Values from experiment

Experiments find that ZnO (film, 2p1/2, for Zn) has a core-level binding energy of 1045 eV.